{"formula": "Mg0.5Fe0.5Ti2O5 (Cmcm, armalcolite, M2 site, shortest distance, for Ti-O)", "source": "measured", "bond length [Å]": 1.845}